Measured properties

Researchers measured HfMo2 (P63/mmc, C36) and found that its superconducting temperature is 0.07 K.
When Cr3Rh (Pm-3n, A15) is measured, the superconducting temperature is 0.07 K.
When Y0.9Ca0.1Ba2Cu3O6.72 (polycrystal) is measured, the superconducting temperature is 75 K.
When V2Hf (Fd-3m, C15 (Laves phase)) is measured, the superconducting temperature is 9.2 K.
Researchers measured Nb3Ge and found that its superconducting temperature is 24 K.